Laboratory data

Q: What volume thermal expansion coefficient has been measured for (Mg0.30Fe0.68Ca0.02)2Si2O6 (Pbca, orthopyroxene, mean from room temperature)?
A: 43.8 10⁻⁶/K.